Experimental results

In the laboratory, KMo2P3O13 (δ) shows a unit cell of a = 8.846 Å, b = 8.846 Å, c = 10.01 Å. In the laboratory, TlS (I4/mcm, synthetic) shows a unit cell of a = 7.787 Å, c = 6.807 Å. In the laboratory, ThCoGa (P-62m, Fe2P type, along c) shows a unit cell of c = 3.987 Å. In the laboratory, CrBr2 (monoclinic) shows a unit cell of a = 7.11 Å, b = 3.64 Å, c = 6.21 Å. In the laboratory, Cu2MnAl shows a unit cell of a = 5.9 Å. According to lab measurements, MnCu2Al (Fm-3m, Fe3Si type (L2_1)) has a unit cell of a = 5.91 Å. In the laboratory, LiC12 (stage 2) shows a unit cell of c = 7.029 Å. In the laboratory, BaTiO3 (orthorhombic, pseudo-monoclinic perovskite subcell, 273 K) shows a unit cell of a = 4.012 Å, b = 3.989 Å, c = 4.012 Å.